- K2MnF3SO4 (Pbcn, terminal F(2), short bonds of distorted octahedron, for Mn-F): bond length (experimental) 1.82 Å
- Gd (P63/mmc, hcp, for Gd-Gd, 298 K): bond length (experimental) 3.573 Å
- K (Im-3m, bcc, for K-K): bond length (experimental) 4.6 Å
- NH4SbFPO4(H2O) (for Sb-F): bond length (experimental) 1.934 Å
- RbTiOPO4 (shortest bond, Ti1 site (Ti1-OT2), for Ti-O): bond length (experimental) 1.717 Å
- Ca2SiB5O9(OH)5 (P21/c, howlite, shortest B-O, three-coordinated B, for B-O): bond length (experimental) 1.35 Å
- K3MoF6 (perovskite type, for Mo-F): bond length (experimental) 2 Å
- CsH3(SeO3)2 (P-1, phase I, Se(2)-O(6), for Se-O, 298 K): bond length (experimental) 1.683 Å
- Pu2O3 (four nearest of seven oxygen neighbours, for Pu-O): bond length (experimental) 2.36 Å
- ZrH2 (ε, for Zr-H): bond length (experimental) 2.08 Å
- Rb2PtCl6 (cubic, for Pt-Cl): bond length (experimental) 2.32 Å
- BaBe0.75Si1.25 (P6/mmm, AlB2 type, mixed Be/X site, for Be-Si): bond length (experimental) 2.34 Å
- Eu (for Eu-Eu): bond length (experimental) 3.989 Å
- KBaBP2O8 (I-42d, shorter P-O bond, terminal O(1), for P-O, 298 K): bond length (experimental) 1.498 Å
- Ba2N (R-3m, anti-CdCl2 type, for Ba-N): bond length (experimental) 2.76 Å
- PuFe2 (Fd-3m, Cu2Mg type, for Pu-Fe): bond length (experimental) 2.981 Å
- Nb3Ga (Pm-3n, A15, for Nb-Nb): bond length (experimental) 2.58 Å
- P (black phosphorus, orthorhombic, shorter of two bonds within a layer, for P-P): bond length (experimental) 2.224 Å
- CrSe (P63/mmc, NiAs type, for Cr-Cr): bond length (experimental) 3 Å
- Al2SiO5 (andalusite, octahedral Al site, two shortest bonds, for Al-O): bond length (experimental) 1.83 Å
- Pt (fcc, for Pt-Pt): bond length (experimental) 2.77 Å
- S (S6, for S-S): bond length (experimental) 2.06 Å
- CaSnSi3O9(H2O)2 (Pnna, stokesite, octahedral SnO6, for Sn-O): bond length (experimental) 2.033 Å
- LaB4 (P4/mbm, UB4 type, shortest La-B distance, for La-B): bond length (experimental) 2.818 Å